Task: give the experimental result for SrC2 (tetragonal).
Answer: formation enthalpy -84 kJ/mol

Q: What formation enthalpy has been measured for MgSO4(H2O)6 (298 K)?
A: -3085.4 kJ/mol.

Task: give the experimental result for AuSe.
Answer: formation enthalpy -9.008 kJ/mol

Task: give the experimental result for H4SiO4 (298 K).
Answer: formation enthalpy -1481.1 kJ/mol